The band gap is 2.2 eV for CF0.5 and 2.0 eV for BC2N.